Laboratory data

compound, source, hole mobility [cm²/(V s)]
"Si (high purity, lattice-scattering limited, 300 K)", experimental, 480
"C (Fd-3m, film, diamond, homoepitaxial, B-doped, [B] = 6e17 cm-3, 298 K)", experimental, 1840
"C (film, 6e+16 carriers per cm³, diamond, p-type epilayer, B-doped 2-7e19 cm-3, as-grown, 300 K)", experimental, 23
"GaAs0.98Sb0.02 (film, 1.3e+16 carriers per cm³, vapour-grown single-crystal epitaxial film, 300 K)", experimental, 190
"CoSb3 (Im-3, 1e+19 carriers per cm³, skutterudite, undoped, 99.9% dense, Hall, 298 K)", experimental, 1430
"Ag2SnTe3 (5e+17 carriers per cm³, 300 K)", experimental, 600
"CuSbS2 (natural crystal, p-type, 295 K)", experimental, 1.2
"PbTe (8.5e+18 carriers per cm³, p-type, carrier density from 77 K Hall coefficient, Hall, 77 K)", experimental, 9630
Si (maximum value), experimental, 500
"GaAs (film, 1.6e+20 carriers per cm³, p-type, heavily C-doped epilayer, Hall)", experimental, 47
"InAs (intrinsic, 298 K)", experimental, 480
"ZnSe (film, 1e+14 carriers per cm³, p-type, N-doped, MOVPE on GaAs)", experimental, 50
GaAs, experimental, 380
"ZnP2 (β, monoclinic, 77 K)", experimental, 1000
"CrSi2 (6.3e+20 carriers per cm³, hexagonal, in the basal plane, Hall, 300 K)", experimental, 18
"GaAs (3.8e+18 carriers per cm³, p-type, Be-implanted layer, annealed 880 C 1500 s, Hall)", experimental, 115
"C (Fd-3m, film, diamond, doped, highly oriented film with low-angle grain boundaries, 300 K)", experimental, 165
Si (298 K), experimental, 460
"Ag0.01Sn0.99S (polycrystal, 3.6e+18 carriers per cm³, 1 at.% Ag doped, 300 K)", experimental, 2
"Si (near-intrinsic impurity level, 500 K)", experimental, 200
"CdS (P63mc, wurtzite)", experimental, 48
CuSCN (film), experimental, 0.0012
"CdTe (zincblende, 300 K)", experimental, 80
"Si (2e+16 carriers per cm³, p-type, Ga-doped, Hall)", experimental, 317